## Ba3Te2O9 (P63/mmc, powder, terminal oxygen, for Te-O)
Lab-measured results
bond length: 1.86 Å

## Nb3Te4 (zigzag chains along c, for Nb-Nb)
Lab-measured results
bond length: 2.97 Å

## BaRuO3 (rhombohedral, between face-sharing octahedra, for Ru-Ru)
Lab-measured results
bond length: 2.55 Å

## SbIS (for Sb-I)
Lab-measured results
bond length: 3.11 Å

## Li (bcc, for Li-Li, 298 K)
Lab-measured results
bond length: 3.04 Å

## LaSrAlO4 (apical oxygen, average over mixed La/Sr site, for La-O, along c)
Lab-measured results
bond length: 2.53 Å

## PtS2 (CdX2 type, for Pt-S)
Lab-measured results
bond length: 2.34 Å

## Lu (P63/mmc, hcp, for Lu-Lu, 298 K)
Lab-measured results
bond length: 3.453 Å

## SnO2 (P42/mnm, rutile, the other two bonds, for Sn-O)
Lab-measured results
bond length: 2.056 Å

## Tl2Ba2CuO6 (I4/mmm, tetragonal Tl-2201, annealed in N2, quenched from 873 K, Tc 85 K, slightly oxygen deficient, for Cu-O)
Lab-measured results
bond length: 1.928 Å

## UOs2 (Fd-3m, MgCu2 type (C15), for Os-Os, 297 K)
Lab-measured results
bond length: 2.6562 Å

## MgNi2 (P63/mmc, MgNi2 type, for Mg-Ni)
Lab-measured results
bond length: 2.82 Å